Laboratory data

Ir | experimental | electron–phonon coupling constant 0.4
Nb3Ge (amorphous, film, approximate value, McMillan) | experimental | electron–phonon coupling constant 0.6